Values from experiment

According to lab measurements, Ni (99.99% purity) has a melting point of 1728 K.
In the laboratory, KSb (P21/c) shows a melting point of 878 K.
According to lab measurements, Fe76.3Al23.7 (DO3, B2, A2) has a melting point of 1770 K.
In the laboratory, H2 (solid, equilibrium hydrogen) shows a melting point of 14 K.